compound	indentation, type not stated hardness (measured) [GPa]
Ba(Mg0.33Ta0.67)O3 (ceramic, minor secondary phases present)	12